Laboratory data

Experiments find that La2GaN3 (167 K) has a monoclinic angle β of 93.591 °.
Experiments find that Al(PO3)3 (C form) has a monoclinic angle β of 98.37 °.
Experiment gives CuNbO3 (monoclinic perovskite) a monoclinic angle β of 94.66 °.
Experiment gives Nb2Mg(P2O7)3 a monoclinic angle β of 90.51 °.
Experiments find that Pb15Mg4Nb8Ti3O45 (ceramic, monoclinic Cm perovskite, 298 K) has a monoclinic angle β of 89.88 °.
Experiment gives Pb5Sb4S11 (boulangerite) a monoclinic angle β of 100.8 °.
Experiment gives F2 (powder, α, monoclinic, stable below 45.55 K) a monoclinic angle β of 134.66 °.
Experiment gives Co(NO)2(S3N) a monoclinic angle β of 103.47 °.